Experimental results

Al2O3 (ceramic, 10 N load, about 5 um grains) | lab-measured | Vickers hardness 18.4 GPa
WNbMoTaV (bcc, 298 K) | lab-measured | Vickers hardness 5.25 GPa
Al3Fe (900 K) | lab-measured | Vickers hardness 3 GPa
Pt | lab-measured | Vickers hardness 0.35 GPa